Q: What density has been measured for Fe3(SO4)4(H2O)14 (P-1, roemerite, X-ray density)?
A: 2.173 g/cm³.

Task: give the experimental result for CsI (Na- or Tl-activated).
Answer: density 4.51 g/cm³

Q: What density has been measured for SiO2 (quartz (amethyst), specific gravity)?
A: 2.65 g/cm³.

Task: give the experimental result for MnO.
Answer: density 5.3 g/cm³